In the laboratory, YCa4O(BO3)3 (298 K) shows a piezoelectric coefficient d26 of 7.8 pC/N.
According to lab measurements, SiO2 (α-quartz, right-handed quartz) has a piezoelectric coefficient d26 of 4.6 pC/N.
In the laboratory, BaMgF4 (isothermal, 293 K) shows a piezoelectric coefficient d26 of -5.3 pC/N.